Experimental results

| composition | longitudinal speed of sound [km/s], measured |
|---|---|
| Fe2SiO4 (olivine, Hill average of single-crystal constants, 298 K) | 6.839 |
| Fe (isotropic solid, 293 K) | 5.85 |
| MgSiO3 (perovskite, 298 K) | 11.1 |
| CdS (along c) | 4.41 |
| GaSb (F-43m, zincblende, along [100]) | 3.97 |
| Rb (298 K) | 1.43 |
| LiH (polycrystal, 7Li isotope, Voigt average of single-crystal constants, 298 K) | 10.15 |